Experimental results

[experimental] Ta (interstitial O, anelastic relaxation peak, 0.081% O, for O, 410 K): activation energy of diffusion = 104.6 kJ/mol
[experimental] Fe (α, paramagnetic-state value, magnetic effect separated, for Cr): activation energy of diffusion = 267.4 kJ/mol
[experimental] Ni0.97Sn0.03 (polycrystal, chemical interdiffusion, for Sn, 1223 to 1473 K): activation energy of diffusion = 255 kJ/mol
[experimental] Mo (bcc, for H): activation energy of diffusion = 22.3 kJ/mol
[experimental] Zn (for Zn): activation energy of diffusion = 95 kJ/mol
[experimental] Y2O3 (polycrystal, for O, 1273 to 1773 K): activation energy of diffusion = 245 kJ/mol
[experimental] Ag0.985Ge0.015 (for Ag, 973 to 1123 K): activation energy of diffusion = 184.5 kJ/mol
[experimental] Ti0.984Co0.016 (for Ti, 1073 to 1723 K): activation energy of diffusion = 147.4 kJ/mol
[experimental] Fe (γ (fcc), for Fe, 1444 to 1634 K): activation energy of diffusion = 284.1 kJ/mol
[experimental] SiO2 (amorphous, vitreous silica, molecular diffusion, D = D'T exp(-Q/RT), for Ne): activation energy of diffusion = 37 kJ/mol
[experimental] Ca2MgSi2O7 (akermanite, tracer, in N2, for Sr, along c, 1373 to 1573 K): activation energy of diffusion = 380 kJ/mol
[experimental] Th (polycrystal, β, for Ta, 1648 to 1933 K): activation energy of diffusion = 210.6 kJ/mol